Measured properties

formula	activation energy of diffusion (experimental) [meV]
NaV2O4 (from hopping rate, assuming Na rather than muons move, for Na, 250 to 500 K)	225
TiFe (α, dilute hydrogen limit, for H, 380 to 680 K)	496
LaNi5H6.5 (β, for H, 228 to 350 K)	400
LaNi4AlH4.3 (for H)	440
Ti2NiH2.09 (Fd-3m, E93, for H, 420 to 523 K)	345